## InP (acceptor, on P site, for C, 4.2 K)
Lab-measured results
defect level above the valence band: 41.5 meV

## SiC (4H, acceptor, cubic Si site, for Al)
Lab-measured results
defect level above the valence band: 201.3 meV

## Ge (for B)
Lab-measured results
defect level above the valence band: 10.47 meV

## ZnO (film, acceptor, activation energy in compensated p-type film, for N)
Lab-measured results
defect level above the valence band: 100 meV

## ZnO (acceptor, co-doped with Li, for N)
Lab-measured results
defect level above the valence band: 138 meV

## SiC (4H, acceptor, hexagonal site, for Al)
Lab-measured results
defect level above the valence band: 198 meV

## GaN (acceptor, for Be)
Lab-measured results
defect level above the valence band: 250 meV

## CdTe (acceptor, A center, for Cd vacancy-In complex)
Lab-measured results
defect level above the valence band: 142 meV